Laboratory data

compound & method & temperature slope of the gap [meV/K] \\
\hline
In2O3 (indirect gap, 573 to 1573 K) & experiment & -1.3 \\
LiNbO3 (one of two values reported, absorption edge shift) & experiment & -0.84 \\
EuTe (optical absorption threshold) & experiment & -0.2 \\
Si (298 K) & experiment & -0.26 \\
GaP (indirect gap, mean slope, 100 to 300 K) & experiment & -0.34 \\
SiC (P63mc, 6H, photodiode spectral cut-off, 295 to 673 K) & experiment & -0.38 \\